As measured, CaTb2S4 (I-43d, Th3P4 type) is found to have a unit cell of a = 8.4 Å.